Task: give the experimental result for SrS (Fm-3m, B1, to B2 (CsCl type)).
Answer: transition pressure 18 GPa

Task: give the experimental result for SrS (Fm-3m, NaCl-type (B1), to B2 (CsCl-type)).
Answer: transition pressure 18 GPa

Q: What transition pressure has been measured for AgGaS2 (chalcopyrite, to unidentified structure, 300 K)?
A: 4.2 GPa.

Q: What transition pressure has been measured for RbBr (Fm-3m, NaCl type, to CsCl structure)?
A: 0.5 GPa.

Task: give the experimental result for Gd (volume-collapse transition to low-symmetry high-pressure structure).
Answer: transition pressure 59 GPa

Q: What transition pressure has been measured for NaClO3 (II, to phase IV, 408 K)?
A: 2.7527 GPa.

Q: What transition pressure has been measured for GaSb (F-43m, sphalerite, to white-tin structure, 298 K)?
A: 7.65 GPa.

Q: What transition pressure has been measured for Hg (β, to monoclinic γ-Hg (C2/m))?
A: 12 GPa.

Q: What transition pressure has been measured for MgGeO3 (perovskite, to post-perovskite (CaIrO3-type), 1800 K)?
A: 63 GPa.

Task: give the experimental result for Sm (hR8 (Pr type), to hP3, 298 K).
Answer: transition pressure 37.4 GPa

Task: give the experimental result for Bi (to Bi-III, 300 K).
Answer: transition pressure 2.7 GPa

Q: What transition pressure has been measured for ZnS (to black opaque phase, NaCl pressure scale)?
A: 15 GPa.